Values from experiment

| compound | extinction coefficient, experimental |
|---|---|
| Al (at 58.4 nm) | 0.018 |
| Al2O3 (ceramic, at 1e+06 nm, at 300 GHz, partly sample-dependent) | 0.002 |
| Si (amorphous, at 248 nm) | 2.8 |
| Cu (at 500 nm) | 2.4 |
| ZnS (F-43m, at 125 nm, cubic) | 1.4 |
| Re (at 589 nm) | 3.5 |
| ZnS (at 30.4 nm) | 0.07 |
| Pt (at 1500 nm) | 7.7 |
| Ge (Fd-3m, at 619.9 nm, diamond) | 0.93 |
| Cu (film, at 10250 nm, evaporated) | 61 |
| Mn (at 589 nm) | 3.9 |
| Os (at 633 nm) | 1.7 |
| PbSe (at 488 nm) | 3.6 |
| V (at 1239.8 nm) | 3.8 |
| Na3AlF6 (film, at 240 nm, cryolite) | 0.007 |
| Ge2Sb2Te5 (amorphous, film, at 650 nm) | 1.9 |
| HfO2 (film, at 300 nm) | 0.0007 |
| Al (at 17.1 nm, near absorption edge, low-absorption side) | 0.0042 |
| Mo (at 175 nm, bulk sample) | 3 |
| Al (film, at 578 nm, vacuum-evaporated, 1961 high-purity film) | 6.3 |
| SiC (at 400 nm, in the basal plane) | 0.00019 |
| Fe (red light) | 3.5 |
| Be (at 1030 nm, 298 K) | 4 |
| VSi2 (P6222, at 1549.8 nm, C40, along c) | 2.5 |
| Si (at 193 nm) | 2.8 |
| Si (at 12.3 nm, near absorption edge, low-absorption side) | 0.0016 |
| Ti (at 10600 nm, from measured 2nk/λ and k²-n², 300 K) | 13 |
| ZnS (at 92 nm) | 0.6 |
| Ag (at 546 nm) | 3.3 |
| ReSi1.75 (at 590.4 nm) | 1.6 |
| Ir (at 619.9 nm) | 4.6 |
| Pt (at 488 nm) | 3.4 |